formula, source, density [g/cm³]
CoCO3 (288 to 298 K), experimental, 4.13
"K6Nd4(SO4)9(H2O)8 (C2/c, monoclinic, 298 K)", experimental, 3.12
Ca3Al2Si3O12 (grossular garnet), experimental, 3.594
Co2SiO4, experimental, 4.63